Reported measurements

| formula | cohesive energy [kJ/mol], experimental |
|---|---|
| Cs (heat of atomization) | 76 |